Laboratory data

Ba (enthalpy of atomisation at 298.15 K, 298 K) | experimental | cohesive energy 185 kJ/mol
Ni (atomisation enthalpy at 298 K, 298 K) | experimental | cohesive energy 431 kJ/mol